formula	Curie temperature (lab-measured) [°C]
CrO2 (P42/mnm, rutile)	122
Ni0.973Sn0.027	234
Mg1.2Fe1.6V0.2O4 (Fd-3m, spinel, slowly cooled)	222
BaCo2Fe15.6Ga0.4O27 (P63/mmc, W-type hexagonal ferrite)	473
Co0.168Pd0.832 (annealed)	189
Ni0.771Fe0.229 (78 wt% Ni)	580
Fe10S11 (hexagonal pyrrhotite, ferrimagnetic only between gamma-transition and Curie point)	230
Ni0.857Be0.143 (2.5 wt% Be, quenched solid solution before aging)	40
Fe3Si (ordered cubic, approximate)	600
(NiO)0.390(ZnO)0.094(Fe2O3)0.516 (ceramic, spinel)	460
Bi5Ti3Fe0.5Ni0.5O15 (ceramic, Aurivillius)	450
Eu0.5Y2.35Yb0.15Fe3.8Ga1.2O12 (film, ferrimagnetic garnet, listed as Neel temperature)	121